Experimental results

composition, source, band gap [eV]
"SnO2 (highly F-doped, approximate value)", lab-measured, 3.6
"AgGaO2 (β, cristobalite type)", lab-measured, 2.18
"GaN (direct, 300 K)", lab-measured, 3.5
"CdGa2S4 (I-4, defect chalcopyrite, 298 K)", lab-measured, 3.44
CdSe (0 K), lab-measured, 1.84
CuInTe2 (approximate), lab-measured, 0.96
"ZnGa2Te4 (defect chalcopyrite, structure assignment uncertain, 298 K)", lab-measured, 1.35
"PbS (direct, 0 K)", lab-measured, 0.28
CuTa2O6, lab-measured, 2.4
ZnS (Ag-activated phosphor), lab-measured, 3.8
"CdTe (bulk, 300 K)", lab-measured, 1.44
CdS (298 K), lab-measured, 2.53